Values from experiment

Measurements on NbN yield a Vickers hardness of 13.72 GPa.

Measurements on ThO2 (298 K) yield a Vickers hardness of 10 GPa.

Measurements on TiC (film, CVD coating on WC-6%Co, 50 g load, CH4 flow 105 cm3/min) yield a Vickers hardness of 23.5 GPa.

Measurements on Si3N4 (ceramic, α and β mixture, HIP with sintering aids, 1 kg load, 15 s, 1273 K) yield a Vickers hardness of 13 GPa.